Measured properties

As measured, Mg (hexagonal, 273 to 373 K) is found to have a linear thermal expansion coefficient of 24 10⁻⁶/K.

UO2 (sample density 9.9 g/cm3, 673 to 1073 K) was studied experimentally, and its linear thermal expansion coefficient equals 11 10⁻⁶/K.

Ti (polycrystal, commercially pure 99.5 wt%, annealed, 294 to 811 K) was studied experimentally, and its linear thermal expansion coefficient equals 9.8 10⁻⁶/K.

Ru (along c, 300 K) was studied experimentally, and its linear thermal expansion coefficient equals 8.7 10⁻⁶/K.

Al2O3 (298 to 1273 K) was studied experimentally, and its linear thermal expansion coefficient equals 8.4 10⁻⁶/K.

CdGa2Se4 (along c, 300 to 873 K) was studied experimentally, and its linear thermal expansion coefficient equals 4.9 10⁻⁶/K.

As measured, BaZrO3 (ceramic, cubic perovskite, ambient or dry air, 323 to 1373 K) is found to have a linear thermal expansion coefficient of 7.1 10⁻⁶/K.

Nb5Si3 was studied experimentally, and its linear thermal expansion coefficient equals 8.8 10⁻⁶/K.

NaCN (Fm-3m, cubic, NaCl type (NaCN I), 353 K) was studied experimentally, and its linear thermal expansion coefficient equals 60 10⁻⁶/K.

Al (573 to 873 K) was studied experimentally, and its linear thermal expansion coefficient equals 31 10⁻⁶/K.

As measured, ScPO4 (I41/amd, zircon, along c, 293 to 1473 K) is found to have a linear thermal expansion coefficient of 8.4 10⁻⁶/K.

SiC (ceramic, hot-pressed dense high-thermal-conductivity commercial ceramic, 298 K) was studied experimentally, and its linear thermal expansion coefficient equals 3.7 10⁻⁶/K.

Ag (273 to 373 K) was studied experimentally, and its linear thermal expansion coefficient equals 19 10⁻⁶/K.

As measured, Fe (473 K) is found to have a linear thermal expansion coefficient of 13 10⁻⁶/K.

Ti (fibre) was studied experimentally, and its linear thermal expansion coefficient equals 9 10⁻⁶/K.

MgO (powder, fine-grained sample, 293 K) was studied experimentally, and its linear thermal expansion coefficient equals 10 10⁻⁶/K.

As measured, SrTiO3 is found to have a linear thermal expansion coefficient of 10 10⁻⁶/K.

BaZr0.7Ce0.2Y0.1O3 (hydrated, O3-delta) was studied experimentally, and its linear thermal expansion coefficient equals 15 10⁻⁶/K.

TiO (Fm-3m, NaCl type) was studied experimentally, and its linear thermal expansion coefficient equals 12 10⁻⁶/K.

As measured, Sb (along c, 273 K) is found to have a linear thermal expansion coefficient of 17 10⁻⁶/K.

Cd (P63/mmc, hcp, 293 K) was studied experimentally, and its linear thermal expansion coefficient equals 30 10⁻⁶/K.

MgO (300 K) was studied experimentally, and its linear thermal expansion coefficient equals 10 10⁻⁶/K.

Cd(CN)2 (298 K) was studied experimentally, and its linear thermal expansion coefficient equals -34 10⁻⁶/K.

As measured, BaTiO3 (perovskite, cubic, mean linear coefficient, 403 to 473 K) is found to have a linear thermal expansion coefficient of 10 10⁻⁶/K.

As measured, LiCaAlF6 (P-31c, colquiriite, along c) is found to have a linear thermal expansion coefficient of 3.6 10⁻⁶/K.

As measured, Al2O3 (ceramic, sintered, 98.8% purity, 293 to 1273 K) is found to have a linear thermal expansion coefficient of 8.6 10⁻⁶/K.

La2Zr2O7 (Fd-3m, pyrochlore, 1373 K) was studied experimentally, and its linear thermal expansion coefficient equals 9 10⁻⁶/K.

Zn (mean, mostly over 0-100 C) was studied experimentally, and its linear thermal expansion coefficient equals 36 10⁻⁶/K.

As measured, ZrSiO4 (zircon, in the basal plane) is found to have a linear thermal expansion coefficient of 3.7 10⁻⁶/K.

Al2O3 (R-3c, ceramic, α, 99.9% pure, grain size 1-6 um, 298 to 773 K) was studied experimentally, and its linear thermal expansion coefficient equals 7.4 10⁻⁶/K.

As measured, SiO2 (amorphous, fused silica, 293 to 573 K) is found to have a linear thermal expansion coefficient of 0.53 10⁻⁶/K.

As measured, Cu (oxygen-free copper) is found to have a linear thermal expansion coefficient of 18 10⁻⁶/K.